Measured properties

## CrRhO3 (R-3)
Experimental results
unit cell: a = 5.031 Å, c = 13.767 Å

## SiTe2 (P-3m1, powder, CdI2 type)
Experimental results
unit cell: a = 4.28 Å, c = 6.71 Å

## NaCaB5O7(OH)4(H2O)3 (probertite)
Experimental results
unit cell: a = 13.43 Å, b = 12.57 Å, c = 6.59 Å

## Th0.33Y0.22WO4 (cubic)
Experimental results
unit cell: a = 7.103 Å

## Ni2Mo6S8
Experimental results
unit cell: a = 9.51 Å, c = 10.24 Å

## InN (P63mc, wurtzite, 298 K)
Experimental results
unit cell: a = 3.545 Å, c = 5.703 Å

## Ba2Ce(CO3)3F (kukharenkoite-(Ce))
Experimental results
unit cell: a = 13.396 Å, b = 5.067 Å, c = 6.701 Å

## FeRh (prepared chemically, 293 K)
Experimental results
unit cell: a = 2.987 Å

## NdBr3 (PuBr3 type)
Experimental results
unit cell: a = 12.65 Å, b = 4.11 Å, c = 9.16 Å

## Mn2As (powder, tetragonal, 298 K)
Experimental results
unit cell: a = 3.78 Å

## (NH4)2PtCl6 (Fm-3m, K2PtCl6 type)
Experimental results
unit cell: a = 9.84 Å

## CaAl2Si4O12(H2O)6 (chabazite, hexagonal axes)
Experimental results
unit cell: a = 13.75 Å, c = 14.94 Å